Values from experiment

compound	ferroelectric Curie temperature (measured) [K]
Sr1.25Ba3.75Nb10O30 (tungsten bronze, diffuse transition, approximate)	469
SbSI0.91Br0.09	304
NH4HSO4	270
KNbO3 (perovskite, tetragonal to cubic, on heating)	703
TbMnO3 (Pnma, orthorhombic Pbnm, improper, onset of spiral magnetic phase)	27
KH2AsO4	95.6
Sr0.75Ba0.25Nb2O6 (approximate)	330
Gd2(MoO4)3	430